Fe3Al2(SiO4)3 (Ia-3d, at 589 nm, almandine, approximate) | lab-measured | refractive index 1.8
Ca2FeSi2O7 (at 589 nm, ferroakermanite, in the basal plane) | lab-measured | refractive index 1.7
Zn12(UO2)Ca(CO3)3(OH)22(H2O)4 (at 589 nm, znucalite, middle principal value) | lab-measured | refractive index 1.6
Mn3B7O13Cl (Pca21, at 589 nm, chambersite, middle principal value) | lab-measured | refractive index 1.7
B(OH)3 (at 589 nm, least principal value) | lab-measured | refractive index 1.3
K2Ni(SO4)2(H2O)6 (at 434 nm, middle principal value) | lab-measured | refractive index 1.5
SiO2 (amorphous, at 656 nm, fused quartz, Homosil/Herasil/Infrasil) | lab-measured | refractive index 1.5
MgO (at 486.1 nm, periclase) | lab-measured | refractive index 1.7